Reported measurements

Mg3Al2Si3O12 (Ia-3d, garnet (pyrope)) | measured | volume thermal expansion coefficient 25.7 10⁻⁶/K
BeAl2O4 (Pnma, chrysoberyl, 300 K) | measured | volume thermal expansion coefficient 23.8 10⁻⁶/K
CaCl2 (Pnnm, orthorhombic C35, 293 to 423 K) | measured | volume thermal expansion coefficient 67 10⁻⁶/K
In (solid near melting point) | measured | volume thermal expansion coefficient 124 10⁻⁶/K